Reported measurements

In the laboratory, CaF2 (approximate, rounded value) shows a Debye temperature of 500 K.

In the laboratory, Rh (Fm-3m, fcc) shows a Debye temperature of 480 K.

In the laboratory, La (α, at 0 K, elastic) shows a Debye temperature of 154 K.

According to lab measurements, Lu (298 K) has a Debye temperature of 166 K.

In the laboratory, Cs (low-temperature limit, calorimetric) shows a Debye temperature of 39.5 K.

In the laboratory, Ag (high-temperature value, from about a third of theta to theta, resistivity) shows a Debye temperature of 200 K.

In the laboratory, Hg (solid, from heat capacity at T near half the Debye temperature, calorimetric) shows a Debye temperature of 100 K.

In the laboratory, KCl (limit T to 0 K, calorimetric) shows a Debye temperature of 235 K.

According to lab measurements, Ba0.075Sr0.025Yb0.1Co4Sb12 (Im-3, polycrystal, filled skutterudite, 99.4% dense, ball milled and hot pressed, elastic, 298 K) has a Debye temperature of 327 K.

In the laboratory, GaAs (F-43m, sphalerite) shows a Debye temperature of 303 K.

According to lab measurements, NaBr (limit as T approaches 0 K) has a Debye temperature of 225 K.

According to lab measurements, W0.12Re0.88 (P63/mmc, A3 (hcp), low-temperature limit, calorimetric) has a Debye temperature of 332 K.

In the laboratory, CuGe2P3 (F-43m, sphalerite, high-temperature limit, approximate, from heat capacity at 180-550 K, calorimetric) shows a Debye temperature of 710 K.

According to lab measurements, Ba8Cd7.6Ge38.4 (calorimetric) has a Debye temperature of 230 K.

According to lab measurements, SnS (80 K) has a Debye temperature of 270 K.

According to lab measurements, W (from data near half the Debye temperature, calorimetric) has a Debye temperature of 315 K.

According to lab measurements, NaBr (Fm-3m, NaCl structure, low-temperature limit, elastic, 0 K) has a Debye temperature of 224 K.

According to lab measurements, Ga (calorimetric) has a Debye temperature of 322 K.

According to lab measurements, Sn (fit to specific heat at temperatures near the Debye temperature, calorimetric) has a Debye temperature of 160 K.

In the laboratory, Tm shows a Debye temperature of 200 K.

In the laboratory, Ni (low-temperature limit, calorimetric) shows a Debye temperature of 477 K.

In the laboratory, NaBr (cubic) shows a Debye temperature of 225 K.

According to lab measurements, S (from specific heat between half and 1.5 times theta, calorimetric) has a Debye temperature of 180 K.

According to lab measurements, MgO (near 0 K, from T^3 law, calorimetric) has a Debye temperature of 946 K.